Laboratory data

- CoSO4(H2O)7 (P21/c, at 589 nm, bieberite, synthetic, greatest principal value): refractive index (measured) 1.5
- CaF2 (at 10000 nm, Irtran 3 material): refractive index (measured) 1.3
- CaZnSiO3(OH)2 (at 589 nm, clinohedrite, middle principal value): refractive index (measured) 1.7
- AlAs (F-43m, at 500 nm, zincblende): refractive index (measured) 3.3
- C (Fd-3m, diamond, infrared): refractive index (measured) 2.4
- K2Mg2(SO4)3 (P213, at 535 nm, langbeinite, natural, Hall, Tyrol): refractive index (measured) 1.5
- KTaO3 (Pm-3m, at 633 nm, cubic perovskite, 298 K): refractive index (measured) 2.2
- Mg2SiO4 (forsterite, approximate mean index): refractive index (measured) 1.6
- Ge (at 190 nm, bulk sample): refractive index (measured) 1.1
- CdS (at 575 nm, in the basal plane): refractive index (measured) 2.5
- LiNbO3 (at 1060 nm, along c): refractive index (measured) 2.2
- Au (film, at 1500 nm, evaporated, annealed at 400 C, 293 K): refractive index (measured) 0.36
- Gd3Sc2Ga3O12 (Ia-3d, at 1060 nm, garnet): refractive index (measured) 1.9
- KB5O8(H2O)4 (at 600 nm, greatest principal value): refractive index (measured) 1.5
- CaMg2Cl6(H2O)12 (at 589 nm, tachyhydrite, single value): refractive index (measured) 1.5
- K3Li2Nb5O15 (at 450 nm, in the basal plane, 303 K): refractive index (measured) 2.4
- CoGa2O4 (Fd-3m, at 300 nm, spinel): refractive index (measured) 2.2
- Y2O3 (at 589 nm, cation coordination 6, mean if anisotropic): refractive index (measured) 1.9
- TiO2 (I41/amd, anatase, mean index): refractive index (measured) 2.5
- Se (monoclinic, greatest principal value): refractive index (measured) 2.9
- KCo(NH3)2(NO2)4 (greatest principal value): refractive index (measured) 1.8
- YAl3(BO3)4 (at 1062 nm, Nd-doped, along c): refractive index (measured) 1.7
- CdS (at 1400 nm, hexagonal, in the basal plane): refractive index (measured) 2.3
- CuSeO3(H2O)2 (at 589 nm, orthorhombic, middle principal value): refractive index (measured) 1.7
- Ca2Mn7Si10O28(OH)2(H2O)5 (P-1, at 589 nm, inesite, greatest principal value): refractive index (measured) 1.7
- InF3 (at 589 nm, only one index listed): refractive index (measured) 1.5
- Os (at 488 nm): refractive index (measured) 5.3
- CaAl2(CO3)2(OH)4(H2O)6 (at 589 nm, para-alumohydrocalcite, least principal value): refractive index (measured) 1.5
- Ca7.8Na2.9K0.2Mg0.1Si77.6Al18.3Fe0.1O192(H2O)70 (Imma, at 589 nm, boggsite, least principal value): refractive index (measured) 1.5
- ZnS (at 400 nm, uniaxial crystal, along c): refractive index (measured) 2.6
- InAs0.8P0.2 (at 25000 nm): refractive index (measured) 3.2
- NH4H2PO4 (ordinary index, in the basal plane): refractive index (measured) 1.5